How wide is the band gap in lithium bismuthate (LiBiO3)? It's around 1.63 eV. Going from Bi4O5I2 to cesium bismuth bromide (Cs3Bi2Br9), the band gap rises from 2.18 eV to 2.54 eV. It takes 3.25 eV to lift an electron across the band gap of bismuth silicon oxide (Bi12SiO20). Cu3BiS3 is known to have a band gap of around 1.2 eV. KBiFe2O5 is characterized by a band gap of 1.6 eV.